Laboratory data

| composition | refractive index, measured |
|---|---|
| KAg(CN)2 (at 589 nm, greatest principal value) | 1.6035 |
| Ca2B6O11(H2O)5 (at 589 nm, colemanite, least principal value) | 1.59 |
| Na3PO4(H2O)12 (at 589 nm, along c) | 1.4539 |
| Mg6Si4O10(OH)8 (C2/m, at 589 nm, antigorite, greatest principal value) | 1.57 |
| PbCl2 (Pnma, at 589 nm, cotunnite) | 2.2172 |
| CaMn4Si5O14(OH)2(H2O) (P-1, at 589 nm, santaclaraite, least principal value) | 1.681 |
| KCu3(SO4)2OCl (Pna21, at 589 nm, kamchatkite, least principal value) | 1.695 |
| CaSiO3 (at 589 nm, parawollastonite, least principal value) | 1.614 |
| K2La(NO3)5(H2O)2 (at 546.1 nm, middle principal value) | 1.5456 |
| Mn4Al2(Si2Al2)O10(OH)8 (at 589 nm, kellyite, greatest principal value) | 1.646 |
| MgO (Fm-3m, periclase, average refractive index) | 1.74 |
| Al6Si2O13 (at 589 nm, mullite, greatest principal value) | 1.653 |
| KNbO3 (orthorhombic, greatest principal value) | 2.2576 |
| H2Ca5(AsO4)4(H2O)4 (C2/c, at 589 nm, sainfeldite, greatest principal value) | 1.616 |
| TlCN | 2.02 |
| SiO2 (at 589 nm, quartz (low, trigonal), in the basal plane) | 1.5442 |